Reported measurements

## TiAl (P4/mmm, L1_0, for Ti)
Experimental results
activation energy of diffusion: 2.59 eV

## Si (interstitial mechanism contribution, for Si)
Experimental results
activation energy of diffusion: 4.95 eV